Experiment gives Bi2Te3 a heat of fusion of 120.5 kJ/mol.
Experiment gives V2O5 a heat of fusion of 64.43 kJ/mol.
Experiments find that MnBr2 has a heat of fusion of 33.5 kJ/mol.
Experiment gives PbO a heat of fusion of 25.52 kJ/mol.
Experiments find that NbO has a heat of fusion of 85.4 kJ/mol.
Experiments find that Te (hexagonal) has a heat of fusion of 17.49 kJ/mol.
Experiment gives PbCl2 a heat of fusion of 24 kJ/mol.
Experiment gives Cu2S a heat of fusion of 11 kJ/mol.
Experiments find that Zr (beta, error above 10%) has a heat of fusion of 19 kJ/mol.
Experiment gives Mg a heat of fusion of 8.78 kJ/mol.
Experiments find that NaCl (halite) has a heat of fusion of 28.16 kJ/mol.
Experiments find that Sn (I41/amd, β (body-centered tetragonal)) has a heat of fusion of 7 kJ/mol.
Experiments find that SnS (orthorhombic) has a heat of fusion of 31.6 kJ/mol.
Experiments find that Fe3Si has a heat of fusion of 57.01 kJ/mol.
Experiment gives P4O10 a heat of fusion of 71.46 kJ/mol.
Experiments find that TlF has a heat of fusion of 13.81 kJ/mol.